The bandgap of NbO2 (0.88 eV) is narrower than that of Cu3V2O8 (2.0 eV).